Experimental results

ThB6 (Pm-3m, CaB6 type) by measurement -> density 7.1 g/cm³
Mo (99.9% pure) by measurement -> density 10 g/cm³
Y2(SO4)3 (R-3, powder, rhombohedral) by measurement -> density 2.8 g/cm³
ThBe13 by measurement -> density 4.2 g/cm³
AlO(OH) (diaspore, 298 K) by measurement -> density 3.4 g/cm³
CaB6 by measurement -> density 2.4 g/cm³
SiO2 (P4232, melanophlogite, approximate) by measurement -> density 2 g/cm³
Al2O3 (hexagonal) by measurement -> density 4 g/cm³
Gd (298 K) by measurement -> density 7.9 g/cm³
NiCl2 by measurement -> density 3.6 g/cm³
LuB12 by measurement -> density 4.9 g/cm³
Na2Pt(CN)4(H2O)3 by measurement -> density 2.6 g/cm³
Cu2GeS3 (diamond type, calculated from lattice constant) by measurement -> density 4.4 g/cm³
Sc2S3 by measurement -> density 2.9 g/cm³
MgHPO4(H2O)3 (Pbca, newberyite) by measurement -> density 2.1 g/cm³
HgS (α (cinnabar, hexagonal)) by measurement -> density 8.2 g/cm³